Laboratory data

## Ni2MnSb (Fm-3m, L2_1)
Measured results
unit cell: a = 6.001 Å

## Rb2Pt(CN)4Cl0.27(H2O)3 (powder, monoclinic)
Measured results
unit cell: a = 27.04 Å, b = 5.76 Å, c = 17.93 Å

## GaN (F-43m, cubic (c-GaN), 300 K)
Measured results
unit cell: a = 4.511 Å

## V2O5 (orthorhombic)
Measured results
unit cell: a = 11.5 Å, b = 3.56 Å, c = 4.37 Å

## Mo2S3 (monoclinic)
Measured results
unit cell: a = 8.633 Å, b = 3.208 Å

## CeZn (Pm-3m, B2 (CsCl type))
Measured results
unit cell: a = 3.7 Å

## MoN0.65 (film, cubic, oriented on MgO, grown at 120 mTorr)
Measured results
unit cell: a = 4.25 Å

## RbLiSO4 (pseudohexagonal cell, gamma near 90 deg)
Measured results
unit cell: a = 5.288 Å, b = 9.105 Å, c = 8.731 Å